SiC (P63mc, 4H, 4.2 K) was studied experimentally, and its band gap equals 3.27 eV. YP was studied experimentally, and its band gap equals 1.0 eV. As measured, CuAlS2 (chalcopyrite, direct) is found to have a band gap of 3.5 eV. As measured, GaAs (bulk GaAs transition in GaAs-GaInP superlattice sample, electrolyte electroreflectance, 298 K) is found to have a band gap of 1.41 eV.